Task: give the experimental result for Al2O3 (for Al, in the basal plane).
Answer: interstitial migration energy 4.4 eV

Task: give the experimental result for AgCl (collinear interstitialcy, for Ag).
Answer: interstitial migration energy 0.02 eV

Task: give the experimental result for RbAg4I5 (for Ag).
Answer: interstitial migration energy 0.08 eV

Task: give the experimental result for Pt (Fm-3m, fcc, for Pt).
Answer: interstitial migration energy 0.063 eV

Task: give the experimental result for Al (fcc, self-interstitial, for Al).
Answer: interstitial migration energy 0.12 eV

Task: give the experimental result for Al (for Al).
Answer: interstitial migration energy 0.12 eV

Q: What interstitial migration energy has been measured for SrF2 (Fm-3m, fluorite, dilute LaF3-doped solid solution, for F)?
A: 0.74 eV.

Q: What interstitial migration energy has been measured for Pt (Fm-3m, fcc, self-interstitial, stage I after low-temperature irradiation, for Pt)?
A: 0.063 eV.

Q: What interstitial migration energy has been measured for BaF2 (Fm-3m, fluorite, free interstitial, migration enthalpy, for F)?
A: 0.76 eV.

Task: give the experimental result for Si (self-interstitial, float-zone, undoped, derived from metal diffusion, for Si, 1143 to 1481 K).
Answer: interstitial migration energy 1.8 eV

Task: give the experimental result for Si (recombination-enhanced, free carriers present, approximate, for Al).
Answer: interstitial migration energy 0.27 eV

Task: give the experimental result for Si (approximate, thermal, without carrier injection, for B).
Answer: interstitial migration energy 0.6 eV

Q: What interstitial migration energy has been measured for Si (negatively charged interstitial, for Si, 183 K)?
A: 0.35 eV.

Q: What interstitial migration energy has been measured for Ag (Fm-3m, fcc, for Ag)?
A: 0.088 eV.

Q: What interstitial migration energy has been measured for Cu (fcc, self-interstitial, for Cu)?
A: 0.12 eV.